Reported measurements

According to lab measurements, V (specific gravity relative to water at 4 C) has a density of 6.1 g/cm³.

According to lab measurements, SiO2 (amorphous, fused silica, 298 K) has a density of 2.2 g/cm³.

In the laboratory, Ba(Ba0.5W0.5)O3 (perovskite-type) shows a density of 7.2 g/cm³.

According to lab measurements, Zr14P9 (Pnnm, X-ray density) has a density of 6.1 g/cm³.